Measured properties

Measurements on RbCl (thermal ionization energy of F' centre, from thermal lifetime, for F' centre (anion vacancy with two electrons)) yield a defect level below the conduction band of 0.28 eV.